Experimental results

[lab-measured] KFe(SO4)2 (powder, yavapaiite, natural mineral, for Fe, 290 K): quadrupole splitting = 0.32 mm/s
[lab-measured] KFe3(SO4)2(OH)6 (powder, jarosite, natural K-rich jarosite in tephra, <1 mm fraction, for Fe, 298 K): quadrupole splitting = 1.19 mm/s